BC2N
Band gap: 2.0 eV

TiB2
Band gap: 0 eV